Values from experiment

Na3Zr2Si2PO12 (NASICON) by measurement -> Vickers hardness 2.9 GPa
Ti3AlC2 (polycrystal, coarse-grained) by measurement -> Vickers hardness 2.22 GPa